Laboratory data

According to lab measurements, BiVO4 (ceramic, monoclinic scheelite, at microwave frequency) has a static permittivity of 68.
In the laboratory, BaZr0.15Ti0.85O3 (ceramic, rhombohedral, 298 K) shows a static permittivity of 10600.
In the laboratory, BaTiO3 (ceramic, poled ceramic, type B) shows a static permittivity of 1200.
In the laboratory, BaTiO3 (tetragonal, constant stress, [111]-poled multidomain, 20 um domains, along [111], 298 K) shows a static permittivity of 2120.
According to lab measurements, LaAlO3 (ceramic, perovskite, microwave, approximate) has a static permittivity of 20.
In the laboratory, YMnO3 (ceramic, approximate value, bulk ceramic) shows a static permittivity of 30.
According to lab measurements, ZnO (along 39° rotated Y) has a static permittivity of 8.6.
In the laboratory, TmFeO3 (orthoferrite, at 698 GHz, along b, 300 K) shows a static permittivity of 22.